Values from experiment

[lab-measured] Pb6TeO8 (incongruent): melting point = 864 °C
[lab-measured] Ne (cubic): melting point = -248.67 °C
[lab-measured] AuMg2: melting point = 796 °C
[lab-measured] Ni2P (hexagonal): melting point = 1100 °C
[lab-measured] Tc: melting point = 2127 °C
[lab-measured] Rb3UCl6: melting point = 750 °C
[lab-measured] KBi2: melting point = 553 °C
[lab-measured] Pd0.472Cu0.528 (solidus): melting point = 1200 °C
[lab-measured] Al: melting point = 660.3 °C
[lab-measured] XeFRuF6: melting point = 110 °C
[lab-measured] YbB12 (cubic): melting point = 2200 °C
[lab-measured] CsAl(SO4)2(H2O)12 (cubic): melting point = 117 °C
[lab-measured] Al6Si2O13: melting point = 1840 °C
[lab-measured] LaCrO3: melting point = 2500 °C
[lab-measured] ErI3: melting point = 1015 °C
[lab-measured] Fe2O3 (approximate): melting point = 1570 °C